Reported measurements

composition & method & unit cell \\
\hline
SmGd2S4 (I-43d, Th3P4 type) & experiment & a = 8.5 Å \\
Cs2Mo6Cl14 & experiment & a = 9.77 Å, c = 14.22 Å \\
Tb3I(SiS4)2 & experiment & a = 15.645 Å, b = 7.614 Å, c = 10.647 Å \\
UTi2O6 (brannerite) & experiment & a = 9.87 Å, b = 3.76 Å, c = 6.95 Å \\
NiBi (P63/mmc, NiAs type, composition may deviate from nominal) & experiment & a = 4.07 Å, c = 5.36 Å \\
Ba2CdMnAl2F14 (BaMnGaF7 type) & experiment & a = 13.741 Å, b = 5.25 Å, c = 14.642 Å \\
(S8)3AsI3 (R3m) & experiment & a = 24.6 Å, c = 4.523 Å \\
MnWN2 (P63/mmc, powder, β) & experiment & a = 2.922 Å, c = 10.897 Å \\
RbErO2 (R-3m, α-NaFeO2 type) & experiment & a = 3.45 Å, c = 19.4 Å \\
SrPt2 (Fd-3m, Cu2Mg type (C15)) & experiment & a = 7.742 Å \\
Ce6Pd6P17 (La6Ni6P17 type) & experiment & a = 10.339 Å \\
(NH4)3Rh(NO2)6 & experiment & a = 10.93 Å \\
TiNi (martensite, monoclinic, unique axis c, gamma 96.8 deg) & experiment & a = 2.885 Å, b = 4.622 Å, c = 4.12 Å \\
(Hg0.78Re0.22)Sr2(Nd0.59Ca0.41)Cu2O6.88 (P4/mmm, powder) & experiment & a = 3.84 Å, c = 11.932 Å \\
Co2CrAl (Fm-3m, L21) & experiment & a = 5.7 Å \\
ThMoB4 (ThMoB4 type) & experiment & a = 7.481 Å, b = 9.658 Å, c = 3.771 Å \\
Ag8GeS6 (α, orthorhombic) & experiment & c = 10.585 Å \\
BN (P63mc, film, wurtzite, polycrystalline part of laser-assisted plasma CVD film) & experiment & a = 2.55 Å, c = 4.24 Å \\
DyFe11Ti (I4/mmm, ThMn12 type) & experiment & a = 8.48 Å, c = 4.77 Å \\
Pb10Bi3As3S19 (P6322, kirkiite, pseudohexagonal cell) & experiment & a = 8.69 Å, c = 26.06 Å \\
HoBa2Cu3O7 (powder, orthorhombic 123 structure, sample aged 3 days) & experiment & c = 11.68 Å \\
YAl3 (R-3m, powder, BaPb3 type) & experiment & a = 6.195 Å, c = 21.137 Å \\
Ca2P2O7(H2O)2 (triclinic) & experiment & a = 7.38 Å, b = 8.31 Å, c = 6.7 Å \\
HfS2 (octahedral coordination) & experiment & a = 3.635 Å, c = 5.837 Å \\